BaTiO3 (r33) | lab-measured | Pockels coefficient 100 pm/V
Ba0.8Na0.4Nb2O6 (at 633 nm, orthorhombic (mm2), r13, clamped) | lab-measured | Pockels coefficient 7.2 pm/V
Bi12SiO20 (at 515 nm, r41) | lab-measured | Pockels coefficient 5 pm/V
LiNbO3 (R3c, at 632.8 nm, r51, congruent composition) | lab-measured | Pockels coefficient 32.6 pm/V
GaP (at 632.8 nm, r41, clamped (constant strain)) | lab-measured | Pockels coefficient -0.97 pm/V
GaAs (at 2000 nm, r41, unclamped) | lab-measured | Pockels coefficient -1.51 pm/V
LiTaO3 (trigonal (3m), r33, high frequency) | lab-measured | Pockels coefficient 35.8 pm/V
CuGaS2 (I-42d, at 3390 nm, r41, 298 K) | lab-measured | Pockels coefficient 1.1 pm/V
LiNbO3 (at 632.8 nm, r33, clamped, 298 K) | lab-measured | Pockels coefficient 28.8 pm/V
CdS (P63mc, at 10600 nm, greenockite, r13, unclamped) | lab-measured | Pockels coefficient 2.45 pm/V
ZnO (at 633 nm, hexagonal, r33, clamped) | lab-measured | Pockels coefficient 2.6 pm/V
BaTiO3 (at 632.8 nm, 4mm, r13, unclamped) | lab-measured | Pockels coefficient 8 pm/V
SiO2 (quartz, r11, unclamped, 409 to 605 nm) | lab-measured | Pockels coefficient -0.47 pm/V
Bi12SiO20 (at 633 nm, r41, low frequency, unclamped) | lab-measured | Pockels coefficient 5 pm/V
ZnTe (F-43m, at 3410 nm, zincblende, r41, unclamped) | lab-measured | Pockels coefficient 4.2 pm/V
GaN (at 633 nm, r33) | lab-measured | Pockels coefficient 1.6 pm/V